Laboratory data

According to lab measurements, C (Fd-3m, film, diamond, CVD diamond) has a Knoop hardness of 8260 kgf/mm².
In the laboratory, MoSi2 (tetragonal) shows a Knoop hardness of 1240 kgf/mm².